Experimental results

| formula | activation energy of diffusion [kcal/mol], experimental |
|---|---|
| NaAl11O17 (β-alumina, M+ self-diffusion, ideal formula, actual has excess M+, for Na, in the basal plane, 473 to 673 K) | 3.81 |
| Fe (Im-3m, α, for Au, 973 to 1173 K) | 64.2 |
| Fe0.645Al0.355 (polycrystal, for Co) | 67 |
| Fe (polycrystal, α, for Mn, 1073 to 1173 K) | 52.5 |